{"formula": "Fe3O4 (powder, magnetite, spinel, against alpha-Fe, B site, prepared from ferrous chloride, for Fe)", "source": "experimental", "isomer shift [mm/s]": 0.64}